tantalum trisulphide
Gap: 0.14 eV

Pb3P2S8
Gap: 2.4 eV